Laboratory data

Experiment gives SiO2 (amorphous, type 1 silica, for Na, 523 to 843 K) an activation energy of diffusion of 25.8 kcal/mol.

Experiment gives NaAl11O17 (β-Al2O3, for Na, in the basal plane, 473 to 673 K) an activation energy of diffusion of 3.81 kcal/mol.

Experiment gives Fe0.5Ni0.5 (polycrystal, for Ni, 1286 to 1508 K) an activation energy of diffusion of 77.1 kcal/mol.

Experiment gives Pr (Im-3m, polycrystal, bcc, for Ag, 1073 to 1193 K) an activation energy of diffusion of 21.5 kcal/mol.

Experiments find that NaCl (for Na, 773 to 1023 K) has an activation energy of diffusion of 45.5 kcal/mol.

Experiment gives Ni (for W, 1373 to 1548 K) an activation energy of diffusion of 71 kcal/mol.

Experiment gives ZnCr2O4 (spinel, for Zn) an activation energy of diffusion of 85 kcal/mol.

Experiment gives Ti (Im-3m, β, for Co, 1173 to 1523 K) an activation energy of diffusion of 30.6 kcal/mol.